Laboratory data

In the laboratory, Fe0.88Ni1.77Te2 (R3m, high-temperature rhombohedral (Fe,Ni)3Te2(h)) shows a unit cell of a = 3.956 Å, c = 20.52 Å.

In the laboratory, In1.8Sb0.2S3 (trigonal, γ-In2S3 type, 298 K) shows a unit cell of a = 3.831 Å, c = 9.049 Å.

In the laboratory, Sr1.75La0.2Eu0.05Si4.8Al0.2N8 (powder) shows a unit cell of a = 5.717 Å, b = 6.802 Å, c = 9.352 Å.

According to lab measurements, ZnLa2S4 (orthorhombic) has a unit cell of a = 8.69 Å, b = 13.28 Å, c = 6.52 Å.

In the laboratory, Yb (Im-3m, β, A2 (bcc), high-temperature phase) shows a unit cell of a = 4.45 Å.

In the laboratory, (Sn0.94Bi0.06Se)1.127VSe2 (film, misfit layer) shows a unit cell of c = 12.008 Å.

In the laboratory, Ni2Ho7Si6O23(OH)3 (R3c) shows a unit cell of a = 10.47 Å, c = 36.34 Å.

According to lab measurements, Y0.915Ni4.119B (P6/mmm, superstructure cell, a = 3a0, 298 K) has a unit cell of a = 14.912 Å.

According to lab measurements, WGe2 (I4/mmm, powder, MoSi2 type, W-rich limit of homogeneity range, quenched from 77 kbar synthesis) has a unit cell of a = 3.337 Å, c = 8.276 Å.

In the laboratory, CePt2 (Fd-3m, C15) shows a unit cell of a = 7.725 Å.

In the laboratory, Na2CaMnFe(PO4)3 (alluaudite type) shows a unit cell of a = 12.283 Å, b = 12.736 Å, c = 6.494 Å.

In the laboratory, S (293 K) shows a unit cell of a = 10.5 Å, b = 12.95 Å, c = 24.6 Å.

In the laboratory, YbF2 (Fm-3m, fluorite) shows a unit cell of a = 5.57 Å.

In the laboratory, Cu3VS4 (H2_4) shows a unit cell of a = 5.38 Å.

According to lab measurements, NbFe2 (P63/mmc, C14) has a unit cell of a = 4.845 Å, c = 7.893 Å.

In the laboratory, Ti3Ga (P63/mmc, D0_19 (Ni3Sn type)) shows a unit cell of c = 4.635 Å.

In the laboratory, UAl3 (Pm-3m, L12) shows a unit cell of a = 4.278 Å.

According to lab measurements, B (β-tetragonal) has a unit cell of a = 10.161 Å, c = 14.283 Å.

In the laboratory, SmFe5.6Al6.4 (I4/mmm, ThMn12 type) shows a unit cell of a = 8.71 Å, c = 5.01 Å.

In the laboratory, (NH4)2VOF4(H2O) (monoclinic) shows a unit cell of a = 10.2 Å, b = 9.6 Å, c = 7 Å.

According to lab measurements, LiF has a unit cell of a = 4.018 Å.

In the laboratory, Mg0.825Li0.175 (P63/mmc, A3, solid solution limit) shows a unit cell of a = 3.197 Å, c = 5.142 Å.

In the laboratory, CeCo3B2 (P6/mmm, 298 K) shows a unit cell of a = 5.058 Å.

In the laboratory, GdH3 (hcp) shows a unit cell of a = 3.75 Å, c = 6.69 Å.